Values from experiment

[measured] Mg (mostly from very low temperature heat capacity, calorimetric): Debye temperature = 400 K